| composition | unit cell, experimental |
|---|---|
| Li6MoN4 (P42/nmc, fluorite-derived) | a = 6.673 Å, c = 4.925 Å |
| Na14CaMgTi4(Si2O7)2(PO4)4O4F2 (quadruphite) | c = 20.34 Å |
| Ga2Pt (cubic) | a = 5.922 Å |
| Mg3Ce (Fm-3m, DO_3) | a = 7.37 Å |
| MoSi2 (I4/mmm) | a = 3.206 Å, c = 7.877 Å |
| MgCe (Pm-3m, CsCl type, 298 K) | a = 3.91 Å |
| Ti2FeRu2Rh3B2 (P4/mbm, 298 K) | a = 9.179 Å, c = 2.953 Å |
| KAlSi3O8 (orthoclase, natural, Or90Ab8An1) | a = 8.561 Å, b = 12.996 Å, c = 7.192 Å |